Values from experiment

ZrBr3 (P63/mcm, hexagonal, 298 K) | measured | standard entropy 172.04 J/(mol K)
SiC (298 K) | measured | standard entropy 16.55 J/(mol K)
Ca0.33V2O5 (298 K) | measured | standard entropy 131 J/(mol K)
MgF2 (298 K) | measured | standard entropy 57.2 J/(mol K)
BaCl2(H2O)2 (298 K) | measured | standard entropy 203 J/(mol K)
TiBr4 (298 K) | measured | standard entropy 239.5 J/(mol K)
OsO4 (298 K) | measured | standard entropy 143.9 J/(mol K)
CaSO4 (insoluble anhydrite, 298.15 K) | measured | standard entropy 106.7 J/(mol K)
AsI3 (hexagonal, 298 K) | measured | standard entropy 213 J/(mol K)
Cs (Im-3m, 298.15 K) | measured | standard entropy 85.15 J/(mol K)
Np (298 K) | measured | standard entropy 50.63 J/(mol K)
Th7Ru3 (hexagonal, 298 K) | measured | standard entropy 378.7 J/(mol K)
PbS (Fm-3m, galena, 298.15 K) | measured | standard entropy 91.7 J/(mol K)
NiS (298 K) | measured | standard entropy 53 J/(mol K)
InSb (cubic) | measured | standard entropy 86 J/(mol K)
BiPO4 (monoclinic) | measured | standard entropy 123 J/(mol K)
NiCO3 (hexagonal, 298 K) | measured | standard entropy 86.2 J/(mol K)
Ca4Al2Fe2O10 (298 K) | measured | standard entropy 326.4 J/(mol K)
NaO2 (298.15 K) | measured | standard entropy 115 J/(mol K)
Tl | measured | standard entropy 64.44 J/(mol K)
AlO(OH) (Pnma, diaspore, 298 K) | measured | standard entropy 35.33 J/(mol K)
Bi (R-3m, 298.15 K) | measured | standard entropy 56.74 J/(mol K)
MgO (Fm-3m, periclase, coarse crystalline, 298 K) | measured | standard entropy 26.94 J/(mol K)
NH4ReO4 (298 K) | measured | standard entropy 232.6 J/(mol K)